Laboratory data

By experiment, one obtains for P (1s, for P) a core-level binding energy of 2145.5 eV.
By experiment, one obtains for PbCO3 (Pnma, cerussite, 1s, whole peak, untreated mineral, for O) a core-level binding energy of 531.4 eV.
Measurements on FeS2 (Pa-3, pyrite, 2p3/2, C 1s at 284.6 eV, for S, 298 K) yield a core-level binding energy of 162 eV.
By experiment, one obtains for LiNi0.77Co0.1Mn0.1Cr0.03O2 (2p3/2, fitted Mn4+ component, C 1s = 284.6 eV, for Mn) a core-level binding energy of 642.1 eV.
Measurements on LiFePO4 (Pnma, powder, olivine, 2p3/2, carbon-coated, 1.2577% Al impurity, for Fe) yield a core-level binding energy of 710.5 eV.
Measurements on (Ta2O5)0.85(TiO2)0.15 (film, 4f7/2, for Ta) yield a core-level binding energy of 26.2 eV.
By experiment, one obtains for Ce (5s, for Ce) a core-level binding energy of 38 eV.
Measurements on Si (2p, approximate, for Si) yield a core-level binding energy of 99 eV.